{"formula": "Ba2TbBi0.5Sb0.5O6 (polycrystal, cubic double perovskite, citrate pyrolysis sample, mixed Tb3+/Tb4+, for Tb)", "source": "experimental", "effective paramagnetic moment [μB]": 8.86}
{"formula": "Fe0.28TaS2 (for Fe, in the basal plane)", "source": "experimental", "effective paramagnetic moment [μB]": 4.5}
{"formula": "HoAl3 (for Ho)", "source": "experimental", "effective paramagnetic moment [μB]": 10.9}
{"formula": "FeSO4 (for Fe, 290 K)", "source": "experimental", "effective paramagnetic moment [μB]": 4.9}
{"formula": "Ru(NH3)6(NO3)3(H2O)3 (for Ru, 87 K)", "source": "experimental", "effective paramagnetic moment [μB]": 1.9}
{"formula": "SmNi2As2 (for Sm)", "source": "experimental", "effective paramagnetic moment [μB]": 1.5}
{"formula": "Ce2S3 (γ, for Ce, 298 K)", "source": "experimental", "effective paramagnetic moment [μB]": 2.45}
{"formula": "URh2Ge2 (for U, in the basal plane)", "source": "experimental", "effective paramagnetic moment [μB]": 1.25}
{"formula": "K3CrO8 (for Cr, 298 K)", "source": "experimental", "effective paramagnetic moment [μB]": 1.8}
{"formula": "NiF2 (for Ni)", "source": "experimental", "effective paramagnetic moment [μB]": 3.5}
{"formula": "CeZn2 (Imma, KHg2 type, for Ce)", "source": "experimental", "effective paramagnetic moment [μB]": 2.72}
{"formula": "HoNiGe2 (Cmcm, CeNiSi2 type, for Ho)", "source": "experimental", "effective paramagnetic moment [μB]": 10.71}
{"formula": "MnSe0.9Te0.1 (Fm-3m, NaCl type, for Mn)", "source": "experimental", "effective paramagnetic moment [μB]": 5.5}
{"formula": "Au2Mn (polycrystal, for Mn)", "source": "experimental", "effective paramagnetic moment [μB]": 4.4}
{"formula": "Eu2(SO4)3(H2O)8 (for Eu)", "source": "experimental", "effective paramagnetic moment [μB]": 3.54}
{"formula": "LaNi4B (for Ni)", "source": "experimental", "effective paramagnetic moment [μB]": 0.173}
{"formula": "YbNi2Sn (Fm-3m, L2_1 (Heusler), for Yb)", "source": "experimental", "effective paramagnetic moment [μB]": 4.33}
{"formula": "Er2PtSi3 (Fddd, polycrystal, Ba2LiSi3 type, Curie-Weiss fit above about 20 K, for Er)", "source": "experimental", "effective paramagnetic moment [μB]": 9.6}
{"formula": "KMnF3 (powder, cubic perovskite, precipitated from aqueous solution, fit above 100 K, for Mn)", "source": "experimental", "effective paramagnetic moment [μB]": 6.04}
{"formula": "VBr2 (at the stated temperature, no Weiss correction, for V, 293 K)", "source": "experimental", "effective paramagnetic moment [μB]": 2.8}
{"formula": "K3CoF6 (for Co)", "source": "experimental", "effective paramagnetic moment [μB]": 5.26}
{"formula": "MoCl4 (α, reduced by exchange along chains, for Mo, 298 K)", "source": "experimental", "effective paramagnetic moment [μB]": 0.85}
{"formula": "DyNiGe (Pnma, TiNiSi type, for Dy)", "source": "experimental", "effective paramagnetic moment [μB]": 10.42}
{"formula": "U2N3 (α, for U, 96 to 300 K)", "source": "experimental", "effective paramagnetic moment [μB]": 1.92}